Going from Ce₂SiS₅ to Li₂PbSiS₄, the bandgap rises from 2.34 eV to 2.51 eV.

Li₄CdGe₂S₇ is known to have a bandgap of 3.6 eV.

It takes approximately 1.71 eV to lift an electron across the bandgap of KEuGeS₄.